Experimental results

compound, source, birefringence
"CdSiP2 (I-42d, at 2066 nm, negative birefringence (ne < no), 300 K)", lab-measured, 0.051